Laboratory data

By experiment, one obtains for Pt a shear modulus of 60.9 GPa.